composition, source, electron mobility [cm²/(V s)]
"GaAs (film, 3.7e+18 carriers per cm³, n-type, Si-doped epitaxial layer, 293 K)", measured, 1670
"Ga2O3 (C2/m, 1e+18 carriers per cm³, β, n-type, Sn-doped, floating-zone grown in dry air, Hall, 298 K)", measured, 80.4
"GaAs (low doping, 300 K)", measured, 8500
"AlAs (purest material, drift, 300 K)", measured, 294
"Ga0.66In0.34Sb (polycrystal, 3.8e+17 carriers per cm³, n-type, Te-doped, 300 K)", measured, 8480
"GaAs0.6P0.4 (highest experimental value, Hall, 300 K)", measured, 2900
"In2O3 (film, 4.2e+17 carriers per cm³, undoped, sol-gel film)", measured, 9
"ZnO (film, 7.8e+20 carriers per cm³, Al-doped, n-type, Hall)", measured, 18.1